Task: give the experimental result for Na2RbC60 (sc).
Answer: unit cell a = 14.028 Å

Q: What unit cell has been measured for CuInTe2 (I-42d, chalcopyrite)?
A: a = 6.195 Å, c = 12.418 Å.

Q: What unit cell has been measured for Pb2Al0.5Sb1.5O6.5 (powder, cubic)?
A: a = 10.396 Å.

Q: What unit cell has been measured for Na2O (Fm-3m, fluorite)?
A: a = 5.55 Å.